{"formula": "WS2 (3d5/2, for W)", "source": "lab-measured", "core-level binding energy [eV]": 1807.7}
{"formula": "Ta2O5 (4f, ionization energy from vacuum level, lower-energy peak, for Ta)", "source": "lab-measured", "core-level binding energy [eV]": 33.3}
{"formula": "Cd2SnO4 (film, spinel, 3d5/2, C 1s at 284.6 eV, film also contains SnO2, for Cd)", "source": "lab-measured", "core-level binding energy [eV]": 404.9}
{"formula": "Au (4d5/2, median of many spectrometers, for Au)", "source": "lab-measured", "core-level binding energy [eV]": 335.2}
{"formula": "FeOOH (Fe 2p, for Fe)", "source": "lab-measured", "core-level binding energy [eV]": 710.5}
{"formula": "Li2O (Li 1s, for Li)", "source": "lab-measured", "core-level binding energy [eV]": 53.7}
{"formula": "GaN (film, 2p1/2; as-grown surface with C and O, C 1s at 285.4 eV, for Ga)", "source": "lab-measured", "core-level binding energy [eV]": 1144.6}
{"formula": "Cu2Se (2p3/2, for Cu)", "source": "lab-measured", "core-level binding energy [eV]": 932.3}